Measured properties

UO2 (Fm-3m, fluorite, stoichiometric, for O) was studied experimentally, and its activation energy of diffusion equals 2.6 eV. SiO2 (amorphous, film, wet oxide, high-dose implanted B, for B, 1323 to 1473 K) was studied experimentally, and its activation energy of diffusion equals 5.8 eV. As measured, V (Im-3m, bcc, self-diffusion, component assigned to divacancy mechanism, for V) is found to have an activation energy of diffusion of 4.1 eV. As measured, NaCl (saturation value, fully associated complexes; simultaneous with Cd, for Pb, 620 to 842 K) is found to have an activation energy of diffusion of 0.98 eV. As measured, Pb (dilute solution, for Tl, 479 to 596 K) is found to have an activation energy of diffusion of 1.1 eV. As measured, Be (for He, 873 to 1173 K) is found to have an activation energy of diffusion of 2.2 eV. Zr (Im-3m, β, bcc, for Zr, 1373 to 1773 K) was studied experimentally, and its activation energy of diffusion equals 1.3 eV. As measured, Ni (for Ni) is found to have an activation energy of diffusion of 3 eV. As measured, Ta (for D) is found to have an activation energy of diffusion of 0.16 eV. As measured, GaAs (anomalous diffusion, for Cu, 373 to 773 K) is found to have an activation energy of diffusion of 0.53 eV. NiO (impurity diffusion, for Mg, 1073 to 1973 K) was studied experimentally, and its activation energy of diffusion equals 2.6 eV. As measured, Fe (Im-3m, α, for N, 773 to 1183 K) is found to have an activation energy of diffusion of 0.82 eV. Si (slow diffusion from Fe layer, Fe above solubility limit, precipitates present, for Fe) was studied experimentally, and its activation energy of diffusion equals 1.1 eV. As measured, AgCl (dilute solution, for Cd, 603 to 675 K) is found to have an activation energy of diffusion of 1.4 eV. As measured, CaF2 (for Ca, 1073 to 1473 K) is found to have an activation energy of diffusion of 3.8 eV. As measured, HgSe (for Se) is found to have an activation energy of diffusion of 0.76 eV. SiO2 (amorphous, film, borosilicate glass source, N2, for B) was studied experimentally, and its activation energy of diffusion equals 3.6 eV. Si (interstitial diffusion, intrinsic Si, for Mn, 1173 to 1473 K) was studied experimentally, and its activation energy of diffusion equals 0.63 eV. As measured, SiO2 (amorphous, film, Ga2O3 vapor source, H2+N2+H2O ambient, for Ga) is found to have an activation energy of diffusion of 4.2 eV. As measured, InAs (for Au) is found to have an activation energy of diffusion of 0.65 eV. As measured, Ni (bulk diffusion, for C) is found to have an activation energy of diffusion of 1.5 eV.